Experimental results

| formula | Curie temperature [K], experimental |
|---|---|
| ErRh4B4 (approximate; onset of ferromagnetic order in the superconducting state) | 1.5 |
| Sr2Fe0.95Sc0.05ReO6 (Immm, polycrystal, double perovskite, orthorhombic) | 435 |
| Co0.56Ga0.44 (quenched sample) | 56 |
| MnSi (P213, film, B20, helimagnetic ordering, tensile-strained film) | 41 |
| Gd0.54V0.46 (amorphous) | 105 |
| Rb(Zn0.85Li0.10Mn0.05)4As3 (P4/mmm, polycrystal, nominal composition, approximate, from M(T) at 500 Oe) | 18 |
| UNiSi2 | 95 |
| GdCd (Pm-3m, CsCl type) | 256 |
| Ba2FeMoO6 | 334 |
| GdFe2 | 793 |
| Ni0.8Zn0.2Fe2O4 | 720 |
| Dy0.4Er0.6Al2 (Fd-3m, cubic Laves (MgCu2 type)) | 32 |
| USnIr (P-62m, Fe2P type) | 25 |
| MnNi3 (atomically ordered) | 750 |
| EuPd2 | 80 |
| Sr2CrOsO6 (R-3) | 725 |
| Cr3As2 | 243 |
| Gd0.40Er0.60NiAl | 21 |
| Mn0.89Cu0.11CoGe (P63/mmc, polycrystal, hexagonal Ni2In type, melt-spun ribbon, as-quenched) | 242 |
| Fe93Zr7 (amorphous) | 175 |
| Cr2Ge2Te6 (two-dimensional, atomically thin layer) | 20 |
| GdCl3 (Y(OH)3 type) | 2.2 |
| MnFeP0.45As0.55 | 300 |
| Fe80B20 (amorphous) | 665 |